Measured properties

Experiment gives GaSb (indirect, from band alignment to oxide insulators, with GaAs, GaSb's edge is higher) a size of the valence band offset of 0.4 eV.

Experiments find that GaAs (with Ga0.5Al0.5As) has a size of the valence band offset of 0.21 eV.

Experiments find that In0.5Ga0.5P (with GaAs, GaAs's edge is higher) has a size of the valence band offset of 0.29 eV.

Experiments find that BeTe (with ZnSe) has a size of the valence band offset of 0.9 eV.